Measured properties

When Dy7C2I12 (R-3, shortest, disordered elongated cluster, for Dy-Dy, 293 K) is measured, the bond length is 3.3313 Å.